Values from experiment

Experiments find that AuSn (P63/mmc, NiAs type, for Au-Sn) has a bond length of 2.84 Å. Experiment gives Th (Im-3m, β, bcc, α-Fe type, high-temperature phase, above 1400 C, for Th-Th) a bond length of 3.56 Å. Experiment gives LaCoO3 (perovskite, for Co-O) a bond length of 1.91 Å. Experiments find that H2O (ice, hexagonal, hydrogen-bonded neighbouring oxygens, for O-O) has a bond length of 2.76 Å. Experiments find that Yb (Fm-3m, fcc, for Yb-Yb, 298 K) has a bond length of 3.879 Å. Experiment gives Li2SiO3 (Cmc21, nonbridging oxygen, for Si-O) a bond length of 1.592 Å. Experiments find that BaCrO3 (P63/mmc, 14H, Cr(2)-O(4), for Cr-O) has a bond length of 1.993 Å. Experiment gives LaSrCuAlO5 (Pbcm, shortest Cu-O pair, for Cu-O) a bond length of 1.93 Å. Experiment gives BaPbO3 (Imma, powder, orthorhombic perovskite, for Pb-O, 300 K) a bond length of 2.15 Å. Experiment gives PtAs2 (Pa-3, pyrite type, for As-As, 298 K) a bond length of 2.38 Å. Experiments find that LaMnO3 (Pnma, perovskite, Mn-O2, longer, Jahn-Teller distorted, for Mn-O) has a bond length of 2.18 Å. Experiments find that Rb2O2 (Immm, for O-O) has a bond length of 1.5 Å. Experiments find that Pu6Fe (I4/mcm, U6Mn type, for Fe-Fe) has a bond length of 2.68 Å. Experiments find that K2MnCl6 (Fm-3m, K2PtCl6 type, for Mn-Cl) has a bond length of 2.28 Å. Experiment gives K (Im-3m, bcc, for K-K, 293 K) a bond length of 4.608 Å. Experiments find that Ca3CrN3 (Cmcm, shortest Ca-N, for Ca-N) has a bond length of 2.388 Å.